By experiment, one obtains for ZnO (hexagonal, constant E, 298 K) an elastic constant C11 of 209.7 GPa.
Measurements on CdSe (298 K) yield an elastic constant C11 of 74.9 GPa.
Measurements on MgO (293 K) yield an elastic constant C11 of 286 GPa.
By experiment, one obtains for Mg1.826Fe0.162SiO4 (olivine) an elastic constant C11 of 324 GPa.